According to lab measurements, PbS (for Pb, 773 to 1073 K) has a diffusion prefactor D0 of 8.6e-05 cm²/s. In the laboratory, Au0.2Ni0.8 (polycrystal, for Au) shows a diffusion prefactor D0 of 1.1 cm²/s. In the laboratory, NbC (for C, 1973 to 2473 K) shows a diffusion prefactor D0 of 0.35 cm²/s. According to lab measurements, Cu (for Pt, 1149 to 1352 K) has a diffusion prefactor D0 of 0.56 cm²/s.